BN (hexagonal) possesses a gap of approximately 5.96 eV.

The gap in barium borate (BaB2O4) amounts to 6.2 eV.